{"formula": "KF (Fm-3m, B1, adiabatic, 298 K)", "source": "measured", "elastic constant C12 [GPa]": 14.27}
{"formula": "KCl (298 K)", "source": "measured", "elastic constant C12 [GPa]": 7.06}
{"formula": "KCl (Fm-3m, NaCl structure)", "source": "measured", "elastic constant C12 [GPa]": 6.54}
{"formula": "(ZrO2)0.8792(Y2O3)0.1208 (cubic, 293 K)", "source": "measured", "elastic constant C12 [GPa]": 105.3}
{"formula": "(ZrO2)0.8212(Y2O3)0.1788 (cubic, 293 K)", "source": "measured", "elastic constant C12 [GPa]": 110.8}
{"formula": "Fe (Im-3m, α, adiabatic, 300 K)", "source": "measured", "elastic constant C12 [GPa]": 135.44}
{"formula": "RbMnF3 (300 K)", "source": "measured", "elastic constant C12 [GPa]": 42.2}
{"formula": "NaCl", "source": "measured", "elastic constant C12 [GPa]": 13.03}